Laboratory data

[experimental] Bi4Ti3O12 (ceramic, 98% dense, sol-gel powder): static permittivity = 249
[experimental] Mg3Si4O10(OH)2 (talc, 298 K): static permittivity = 5.8
[experimental] Al2O3 (sapphire, higher of two directional values): static permittivity = 11.6
[experimental] AlN (ceramic, hot-pressed, at 9.3 GHz, 298 K): static permittivity = 8.3
[experimental] Ca5(PO4)3F (apatite, in the basal plane): static permittivity = 9.5
[experimental] NaBr (Fm-3m, NaCl type): static permittivity = 6.28
[experimental] Al2O3 (film, sputtered): static permittivity = 8
[experimental] AgGaSe2 (in the basal plane): static permittivity = 9.05